{"formula": "Be (hcp)", "source": "measured", "Grüneisen parameter": 1.2}
{"formula": "RbCl (Fm-3m, rock salt, 300 K)", "source": "measured", "Grüneisen parameter": 1.5}
{"formula": "Mg2SiO4 (forsterite, principal value, approximate, along b, 300 K)", "source": "measured", "Grüneisen parameter": 1.2}
{"formula": "SiO2 (C2/c, coesite, 298 K)", "source": "measured", "Grüneisen parameter": 0.41}
{"formula": "Al2O3", "source": "measured", "Grüneisen parameter": 1.3}
{"formula": "Zn3P2", "source": "measured", "Grüneisen parameter": 1.4}
{"formula": "P (white phosphorus, derived from expansion, compressibility and heat capacity)", "source": "measured", "Grüneisen parameter": 1.3}
{"formula": "Zn (hexagonal, anisotropic component, strain perpendicular to c, in the basal plane, 283 K)", "source": "measured", "Grüneisen parameter": 2.1}
{"formula": "Ce", "source": "measured", "Grüneisen parameter": 0.5}
{"formula": "Al2SiO5 (Pnma, sillimanite, 298 K)", "source": "measured", "Grüneisen parameter": 0.77}
{"formula": "Bi (rhombohedral, 293 K)", "source": "measured", "Grüneisen parameter": 1.1}
{"formula": "Al (fcc, from expansion, compressibility and heat capacity, 298 K)", "source": "measured", "Grüneisen parameter": 2.2}
{"formula": "H2 (hcp, para-hydrogen, from volume dependence of calorimetric Debye temperature, extrapolated to zero pressure)", "source": "measured", "Grüneisen parameter": 2.3}
{"formula": "SiO2 (quartz, 298 K)", "source": "measured", "Grüneisen parameter": 0.68}
{"formula": "SiC (300 K)", "source": "measured", "Grüneisen parameter": 0.76}
{"formula": "KCl (from measured expansion, compressibility, heat capacity, 298 K)", "source": "measured", "Grüneisen parameter": 1.6}